Reported measurements

## Lu3Al5O12 (Eu-doped scintillator)
Measured results
density: 6.73 g/cm³

## SrBe13
Measured results
density: 2.378 g/cm³